Measured properties

| composition | shear modulus [GPa], experimental |
|---|---|
| KBr (Fm-3m) | 7.2 |
| Sb (R-3m, A7) | 20.7 |
| Cu (300 K) | 47.7 |
| SiO2 (amorphous, vitreous silica, 298 K) | 31 |